Values from experiment

K2Se (298 K) was studied experimentally, and its cohesive energy equals 175 kcal/mol.
As measured, Cs (tabulated as atomization energy of the element) is found to have a cohesive energy of 18.7 kcal/mol.
ZnS (atomization energy per formula unit) was studied experimentally, and its cohesive energy equals 145.8 kcal/mol.
As measured, Tl (atomization enthalpy at 298 K, 298 K) is found to have a cohesive energy of 43.55 kcal/mol.
As measured, Mg (enthalpy of formation of gaseous atoms, 298 K) is found to have a cohesive energy of 35.6 kcal/mol.
As measured, Ru (standard enthalpy of formation of the gaseous atom) is found to have a cohesive energy of 160 kcal/mol.
AlCl3 (298 K) was studied experimentally, and its cohesive energy equals 308 kcal/mol.
Ge (heat of atomization at 300 K, 300 K) was studied experimentally, and its cohesive energy equals 90 kcal/mol.
In (enthalpy of atomization at 298 K, 298 K) was studied experimentally, and its cohesive energy equals 58 kcal/mol.
Tl (P63/mmc, A3, heat of sublimation at 298 K, 298 K) was studied experimentally, and its cohesive energy equals 43.25 kcal/mol.
Sm (heat of vaporization at 0 K, 0 K) was studied experimentally, and its cohesive energy equals 49.2 kcal/mol.
Ag (Fm-3m, ccp, enthalpy of atomization, 298 K) was studied experimentally, and its cohesive energy equals 68.4 kcal/mol.